Measured properties

| formula | superconducting temperature [K], measured |
|---|---|
| Tc0.97Nb0.03 (approximate value) | 12.5 |
| Zr4Sn (Pm-3n, A15) | 0.92 |
| HgBa2Ca2Cu3O8 (Hg1223, optimally doped, O2-annealed) | 134 |
| Yb0.7Gd0.3Ba2Cu3O7 (ceramic, zero resistivity, oxygen content 7-delta, sintered at 930 C) | 91.8 |
| Ti0.68Nb0.32 | 8.14 |
| Ti0.6342Nb0.3658 (Im-3m, bcc, transition midpoint; beta-annealed and quenched) | 9 |
| V3Ga (Pm-3n, A15) | 14.5 |
| NbN (film, 10 nm thick granular film) | 9.2 |
| YBa2Cu3O6.4 (oxygen content inferred from lattice parameters) | 25 |
| TlBa2Ca2Cu3O9 | 120 |
| YbRh2Si2 (at zero field) | 0.002 |
| SmFeAsO0.65F0.35 (polycrystal, fluorine content as listed, sintered at 1160-1180 C) | 52 |